Measured properties

Task: give the experimental result for YBa2Cu3O6 (tetragonal, insulating).
Answer: magnetic order antiferromagnetic

Task: give the experimental result for ErRh4B4 (re-entrant superconductor, sinusoidally modulated just below ordering temperature).
Answer: magnetic order ferromagnetic

Task: give the experimental result for Sr2Zn2Fe12O22 (Y-type hexaferrite).
Answer: magnetic order antiferromagnetic

Task: give the experimental result for Ba3Cu2Fe24O41 (Z-type hexaferrite).
Answer: magnetic order ferrimagnetic

Q: What magnetic order has been measured for CrO2 (P42/mnm, rutile, metallic)?
A: ferromagnetic.

Task: give the experimental result for K2NiF4 (layered tetragonal perovskite).
Answer: magnetic order antiferromagnetic

Q: What magnetic order has been measured for Na2NiFeF7 (Imm2)?
A: ferrimagnetic.

Q: What magnetic order has been measured for Fe3Al2(SiO4)3 (almandine)?
A: antiferromagnetic.